- C (Fd-3m, diamond, acceptor, substitutional, approximate value, for B): defect level above the valence band (measured) 0.35 eV
- Si (donor, interstitial, after irradiation, for Al): defect level above the valence band (measured) 0.17 eV
- CdTe (acceptor, -/0 transition, for Cd vacancy): defect level above the valence band (measured) 0.1 eV
- Si (acceptor, for Co): defect level above the valence band (measured) 0.39 eV
- GaAs (measured in a field region, temperature approximate, for Cu, 150 K): defect level above the valence band (measured) 0.4 eV
- Si (acceptor, for Ga): defect level above the valence band (measured) 0.074 eV
- Si (acceptor ionization energy, for Ga): defect level above the valence band (measured) 0.071 eV
- Si (double acceptor, 0/-, for Zn): defect level above the valence band (measured) 0.31 eV
- Si (double donor, interstitial Ti, for Ti): defect level above the valence band (measured) 0.29 eV
- GaN (C on N site, level of the yellow luminescence band at 2.1 eV, for C): defect level above the valence band (measured) 0.9 eV
- Si (donor, for interstitial Fe): defect level above the valence band (measured) 0.4 eV
- Si (p-type, electron-irradiated, for interstitial carbon-interstitial oxygen pair): defect level above the valence band (measured) 0.38 eV
- GaAs (Cr2+, bulk Cr-doped, for Cr, 10 K): defect level above the valence band (measured) 0.75 eV
- Si (ion-implanted impurity, for Cu): defect level above the valence band (measured) 0.4 eV
- Ge (acceptor, ionization energy, for Ni): defect level above the valence band (measured) 0.23 eV
- SiC (P63mc, 6H, shallow boron acceptor, thermal ionisation energy, for B): defect level above the valence band (measured) 0.39 eV
- Ge (single acceptor level of E centre, enthalpy of ionisation, p-type, for Sb-vacancy pair): defect level above the valence band (measured) 0.309 eV
- ZnO (acceptor, Li on Zn site, approximate value, for Li): defect level above the valence band (measured) 0.8 eV
- SiC (3C, donor, optical photoionization threshold, p-type, for V): defect level above the valence band (measured) 1.7 eV
- C (Fd-3m, diamond, substitutional acceptor, activation energy, for B): defect level above the valence band (measured) 0.37 eV
- ZnS (acceptor, approximate, for Cu): defect level above the valence band (measured) 1.3 eV
- GaAs (film, hole trap, thermal emission activation energy, MBE layer, for Cu): defect level above the valence band (measured) 0.44 eV
- Al2O3 (acceptor on Al site, hole release energy, for Mg): defect level above the valence band (measured) 0.7 eV
- GaAs (deep acceptor, Cr introduced by diffusion, approximate, for Cr): defect level above the valence band (measured) 0.64 eV